Experiments find that MnAs (P63/mmc, NiAs type (B8)) has a unit cell of a = 3.72 Å, c = 5.71 Å.